By experiment, one obtains for Hf (Im-3m, β (bcc)) a melting point of 2506 K. By experiment, one obtains for Ca5(CrO4)3Cl (apatite) a melting point of 1616 K.